Some typical values of the bandgap are 0 eV for MnAl6 and 5.87 eV for gadolinium aluminium garnet.